Q: What Curie temperature has been measured for FeBe5 (cubic, MgCu2 type)?
A: 75 K.

Task: give the experimental result for Co0.579Al0.421 (Pm-3m, B2).
Answer: Curie temperature 426 K

Q: What Curie temperature has been measured for Cu2MnAl?
A: 630 K.

Task: give the experimental result for LaFe12O19.
Answer: Curie temperature 728 K

Q: What Curie temperature has been measured for MnCo2O4 (spinel)?
A: 200 K.

Task: give the experimental result for Ba3Zn2Fe24O41 (Z-type hexaferrite).
Answer: Curie temperature 633 K

Task: give the experimental result for Ho (hcp).
Answer: Curie temperature 20 K

Q: What Curie temperature has been measured for Fe2O3 (maghemite (γ))?
A: 856 K.